## W (wire)
Experimental results
thermal conductivity: 163.3 W/(m K)

## ThO2 (ceramic, corrected to zero porosity, 873 K)
Experimental results
thermal conductivity: 4.353 W/(m K)

## InSb (lattice part, doped to Seebeck 200 uV/K, 298 K)
Experimental results
thermal conductivity: 16 W/(m K)

## Ir (200 K)
Experimental results
thermal conductivity: 153 W/(m K)

## AlN (ceramic, hot-pressed, no sintering aid, 2% porosity)
Experimental results
thermal conductivity: 150 W/(m K)

## Al6Si2O13 (ceramic, mullite, 298 K)
Experimental results
thermal conductivity: 6.69 W/(m K)

## Al2O3 (R-3c, ceramic, α (corundum), 99.9% pure, 293 K)
Experimental results
thermal conductivity: 38.9 W/(m K)

## Al (smoothed by polynomial fit in temperature, 934 K)
Experimental results
thermal conductivity: 206.66 W/(m K)